Reported measurements

Measurements on Co yield a Poisson's ratio of 0.31.
By experiment, one obtains for TaC0.90 (Fm-3m, polycrystal, B1, 298 K) a Poisson's ratio of 0.152.
Measurements on KBr (Fm-3m, rock salt, from stiffness constants, along [100]) yield a Poisson's ratio of 0.14.
Measurements on B4C yield a Poisson's ratio of 0.207.